Laboratory data

As measured, BaFe18O27 (W-type hexaferrite) is found to have a unit cell of a = 5.88 Å, c = 32.84 Å.
As measured, UCoAl (P-62m, Fe2P type, along a) is found to have a unit cell of a = 6.686 Å.
As measured, RbFeF4 (α, orthorhombic, 298 K) is found to have a unit cell of c = 6.279 Å.
Sm2SnS5 (orthorhombic) was studied experimentally, and its unit cell equals b = 7.76 Å.